Experimental results

formula & method & static permittivity \\
\hline
BeO & experiment & 7.5 \\
EuTiTaO6 (ceramic, microwave frequency) & experiment & 41.3 \\
(K0.5Na0.5NbO3)0.98(BaTiO3)0.02 (ceramic) & experiment & 1003 \\
PbMg0.2367Nb0.4733Ti0.29O3 (ceramic) & experiment & 4500 \\
LiTaO3 (in the basal plane) & experiment & 52.6 \\
PbNb2O6 (unclamped, along c, 298 K) & experiment & 180 \\
HfO2 (film, rf-sputtered gate insulator, 300 C process) & experiment & 20.1 \\
SnO2 (from infrared, 10-50 um wavelength, along c, 298 K) & experiment & 9 \\
SrTiO3 (film, at 100 kHz, epitaxial film, <100> normal to substrate, 298 K) & experiment & 320 \\
SrTiO3 (ceramic) & experiment & 240 \\
Ba4Sm1.8667Nd7.4667Ti17.1Sn0.9O54 (ceramic, at microwave frequency) & experiment & 80 \\
BaTiO3 (P4mm, tetragonal, constant stress, [111]-poled engineered domains, 50 um domain size, along [111]) & experiment & 2117 \\
Ca15SrLi18Sm12Nd12Ti63O187 (ceramic, microwave frequency) & experiment & 123 \\
BeO (ceramic, α, at 1 MHz, 99.5% BeO, 2.90 g/cm3, 298 K) & experiment & 6.7 \\
Al2O3 (ceramic, at 2460 MHz, 99.5% alumina, density 3.82 g/cm3, 1703 K) & experiment & 11.47 \\
CdS (along c, 300 K) & experiment & 8.73 \\
SiC (300 K) & experiment & 9.72 \\
BN (along c) & experiment & 3.4 \\
RbBr & experiment & 4.7 \\
KH2PO4 (at 100 kHz, in the basal plane, 298 K) & experiment & 44.3 \\
Li2SO4(H2O) (Y-cut, along b) & experiment & 10.3 \\
CaCO3 (eps22 component, at 94 GHz, along b, 298 K) & experiment & 8.69 \\
GaAs (zincblende) & experiment & 12.9 \\
PbZr0.25Ti0.75O3 (film, tetragonal perovskite, at 1 kHz, sputtered film on Pt/Ti/Si) & experiment & 300 \\
CuInSe2 (I-42d, chalcopyrite, 300 K) & experiment & 13.6 \\
Ba3Zr0.09Zn0.845Ni0.125Ta1.94O9 (ceramic, at microwave frequencies) & experiment & 29 \\
Ba2Ti9O20 (at microwave frequency, dielectric resonator material) & experiment & 34.6 \\
BaZnSi3O8 (ceramic, at microwave frequency) & experiment & 6.6 \\
AlSb (300 K) & experiment & 12 \\
BaNd0.5Nb0.5O3 (ceramic, at microwave frequency) & experiment & 44 \\
Ba3MnTa2O9 (ceramic, at 11 GHz) & experiment & 22 \\
GaAs (semi-insulating, microwave frequencies) & experiment & 12.9 \\